formula	superconducting temperature (measured) [K]
V3As0.3Al0.7 (Pm-3n, A15)	10
NbB2 (conflicting reports)	0.62
(Nb0.85V0.15)3Au (Pm-3n, Cr3Si type)	5.1
Tl2Ba2Ca2Cu3O10 (I4/mmm, polycrystal, zero resistivity; varies with synthesis)	122